In the laboratory, Sb2S3 (Pnma, orthorhombic, in the basal plane) shows an electronic permittivity of 7.2.